By experiment, one obtains for KH2PO4 (27 K below the transition, 96 K) a spontaneous polarisation of 4.8 μC/cm². Measurements on Sr0.5Ba0.5Bi2Ta2O9 yield a spontaneous polarisation of 8 μC/cm². By experiment, one obtains for NaNO2 (maximum spontaneous polarisation) a spontaneous polarisation of 12 μC/cm². Measurements on PbTiO3 (C4v, along c) yield a spontaneous polarisation of 81 μC/cm².